Experimental results

According to lab measurements, Cu (mean over 15-100 C, 288 to 373 K) has a heat capacity of 24.74 J/(mol K).

According to lab measurements, SrCl2 (298 K) has a heat capacity of 76 J/(mol K).

In the laboratory, NH4Cl (solid, 273 K) shows a heat capacity of 83.54 J/(mol K).

In the laboratory, KCl (Fm-3m, rock salt, 298 K) shows a heat capacity of 51.34 J/(mol K).

According to lab measurements, Ag (approximate, 293 K) has a heat capacity of 25.9 J/(mol K).

According to lab measurements, V (mean over range, 273 to 373 K) has a heat capacity of 25.5 J/(mol K).

In the laboratory, Lu (298 K) shows a heat capacity of 27.03 J/(mol K).

In the laboratory, BiCl3 (298 K) shows a heat capacity of 108.75 J/(mol K).

In the laboratory, KAlO2 (300 K) shows a heat capacity of 76.12 J/(mol K).

In the laboratory, I2 (273 to 373 K) shows a heat capacity of 55.4 J/(mol K).

In the laboratory, Pt (polycrystal, 99.8% purity) shows a heat capacity of 25.3 J/(mol K).

In the laboratory, BaCl2 (293 K) shows a heat capacity of 76.5 J/(mol K).

In the laboratory, B4C (ceramic) shows a heat capacity of 53.15 J/(mol K).

According to lab measurements, CaCl2(H2O)2 (298 K) has a heat capacity of 172 J/(mol K).

In the laboratory, Ni (Fm-3m, A1 (fcc)) shows a heat capacity of 26.05 J/(mol K).

In the laboratory, Li (293 K) shows a heat capacity of 23.65 J/(mol K).

In the laboratory, Ir (Fm-3m, fcc) shows a heat capacity of 24.66 J/(mol K).

According to lab measurements, Al (fcc, 298 K) has a heat capacity of 23.7 J/(mol K).

According to lab measurements, Pb (293 to 373 K) has a heat capacity of 25.9 J/(mol K).

In the laboratory, Se (red, mean over 0 to 100 C, 273 to 373 K) shows a heat capacity of 26.1 J/(mol K).

According to lab measurements, PbS (galena, 273 K) has a heat capacity of 49.6 J/(mol K).

In the laboratory, SrHfO3 (300 K) shows a heat capacity of 103.9 J/(mol K).

In the laboratory, Ce (fcc, 273 K) shows a heat capacity of 28.8 J/(mol K).

According to lab measurements, CaCl2 (mean over range, 273 to 373 K) has a heat capacity of 76.5 J/(mol K).